Values from experiment

formula	formation enthalpy (experimental) [kcal/mol]
SrSiO3 (298 K)	-390.4
MgI2 (298 K)	-86
NSe (298 K)	42.3
KN3	-0.33
SnCl2 (298 K)	-79.1
Cu2O (298 K)	-39.8
SrSe	-95
MgSiO3 (clinoenstatite)	-370.3
Al2O3	-380.2
MnS (alabandite, 298 K)	-51.15
Ce(IO3)3 (298 K)	-332
TiO2	-220.6
Ca2SiO4 (γ, 298 K)	-539
Cd(NO3)2(H2O)2 (298 K)	-251.19
Dy2O3	-445.5
HgI2 (298 K)	-25.2
Cd(CN)2	35.2
Rb2SiO3 (298 K)	-366.38
Mn4N (ε)	-30
UOCl2 (298 K)	-261.7
Pd(OH)2	-88
CuI(NH3)2	-66
MnF2 (298 K)	-189
VBr2 (298 K)	-87.3
BeF2 (α, quartz, 298 K)	-245.4
PbBr2 (PbCl2 type, 298 K)	-66.3
CaMoO4 (298 K)	-369.5
B2O3 (crystalline, 298 K)	-302
Na3PO4(H2O2)4(H2O)2 (298 K)	-815.08
Na2O (291 K)	-99.45
TiP (298 K)	-67.6
Co2P (298 K)	-45